formula	refractive index (measured)
Pb11CrO16 (P6322, at 589 nm, santanaite, in the basal plane)	2.32
Al2O3 (at 643.85 nm, in the basal plane, 297 K)	1.7654
AgNO3 (at 589 nm)	1.74
CaLiAl3BeSi2O10(OH)2 (at 589 nm, bityite, middle principal value)	1.652
PbCuSO4(OH)2 (at 589 nm, linarite, greatest principal value)	1.85
Ca22Al34Fe3Si2O80 (at 589 nm, pleochroite, grains from high-alumina cement, formula from microprobe, greatest principal value)	1.68
Na2HPO4(H2O)7 (at 589 nm, single value listed)	1.442
CuSO4(H2O)5 (at 589 nm, chalcanthite, single value)	1.54
SiO2 (at 589 nm, cristobalite, single value given, slightly birefringent)	1.486
ZnS (P63mc, at 589 nm, wurtzite, artificial crystals, in the basal plane)	2.356
Al2O3 (film, laser CVD at 350 C)	1.63
Fe2SiO4 (at 589 nm, fayalite, least principal value)	1.824